compound	solid solubility (experimental) [per cm³]
Ge (for As, 1138 K)	7.3e+19
Si (for Au, 1573 K)	1.2e+17